Values from experiment

Task: give the experimental result for PuNi2 (Fd-3m, Cu2Mg type, in Pu-Ni-C alloys, little carbon solubility).
Answer: unit cell a = 7.14 Å

Task: give the experimental result for KGa3(SO4)2(OH)6 (R-3m, powder, jarosite type, along c).
Answer: unit cell c = 17.24 Å